Laboratory data

Co (polycrystal, 1473.2 K) by measurement -> resistivity 88 μΩ cm
TiN (fcc, 293 K) by measurement -> resistivity 22 μΩ cm
AlAg2 (298 K) by measurement -> resistivity 30 μΩ cm
Th (1200 K) by measurement -> resistivity 64 μΩ cm
Tm (along a, 298 K) by measurement -> resistivity 88 μΩ cm
Cu0.706Zn0.294 (Fm-3m, α (fcc)) by measurement -> resistivity 6.2 μΩ cm
Fe0.77B0.23 (amorphous) by measurement -> resistivity 243 μΩ cm
Np (α-Np, 293 K) by measurement -> resistivity 122 μΩ cm